Experimental results

compound & method & magnetic order \\
\hline
GdAg (crystalline phase) & experiment & antiferromagnetic \\